By experiment, one obtains for MgTi2O5 (298 K) a formation enthalpy of -2508.1 kJ/mol.
By experiment, one obtains for ZnSe2O5 (approximate, derived from dissolution enthalpy, 298 K) a formation enthalpy of -888.3 kJ/mol.
Measurements on MgOHCl (298 K) yield a formation enthalpy of -799.2 kJ/mol.
Measurements on CdCl2 yield a formation enthalpy of -394 kJ/mol.
By experiment, one obtains for MoO3 (298 K) a formation enthalpy of -755.3 kJ/mol.
Measurements on BeBr2 (SiS2 type) yield a formation enthalpy of -332 kJ/mol.
By experiment, one obtains for CaHPO4(H2O)2 (C2/c, brushite, 298 K) a formation enthalpy of -2409 kJ/mol.
By experiment, one obtains for GeP a formation enthalpy of -25.1 kJ/mol.
By experiment, one obtains for ZrCl4 (P2/c, monoclinic, 298 K) a formation enthalpy of -979.8 kJ/mol.
By experiment, one obtains for Ca2SiO4 (monoclinic, 298 K) a formation enthalpy of -2255.2 kJ/mol.
By experiment, one obtains for ZrCl4 (298 K) a formation enthalpy of -982 kJ/mol.
By experiment, one obtains for Ag2O2 (298 K) a formation enthalpy of -26 kJ/mol.
Measurements on SbI3 (R-3, 298 K) yield a formation enthalpy of -95.4 kJ/mol.
By experiment, one obtains for K2PtCl6 (cubic) a formation enthalpy of -1252 kJ/mol.
Measurements on MgS (Fm-3m, rock-salt, 298 K) yield a formation enthalpy of -351 kJ/mol.
Measurements on YbSe (298 K) yield a formation enthalpy of -443.9 kJ/mol.
Measurements on TiS2 (298.15 K) yield a formation enthalpy of -400.8 kJ/mol.
Measurements on MnBi (P63/mmc, NiAs type, 298 K) yield a formation enthalpy of -20.1 kJ/mol.
By experiment, one obtains for Ag2Se (α (naumannite)) a formation enthalpy of -42.73 kJ/mol.
Measurements on K2O yield a formation enthalpy of -344 kJ/mol.
Measurements on RhBr3 (298 K) yield a formation enthalpy of -209.3 kJ/mol.
Measurements on Ca2SiO4 (β (larnite), 298 K) yield a formation enthalpy of -2304.8 kJ/mol.
Measurements on SrCl2 (298 K) yield a formation enthalpy of -828.4 kJ/mol.
Measurements on Ni(NO3)2(H2O)6 (298 K) yield a formation enthalpy of -2223.4 kJ/mol.
Measurements on SnO (298 K) yield a formation enthalpy of -283.3 kJ/mol.
Measurements on KI yield a formation enthalpy of -327 kJ/mol.
By experiment, one obtains for MgWO4 (298 K) a formation enthalpy of -1515.1 kJ/mol.
Measurements on CaMg2 (Laves phase, 298 K) yield a formation enthalpy of -40.2 kJ/mol.
By experiment, one obtains for TiBr4 (298.15 K) a formation enthalpy of -618 kJ/mol.
By experiment, one obtains for NaCl (from Born-Haber cycle sum) a formation enthalpy of -411 kJ/mol.
By experiment, one obtains for Ca(NH2)2 a formation enthalpy of -383.4 kJ/mol.
By experiment, one obtains for CaSiO3 (wollastonite, derived from calorimetric measurements, 298 K) a formation enthalpy of -1634 kJ/mol.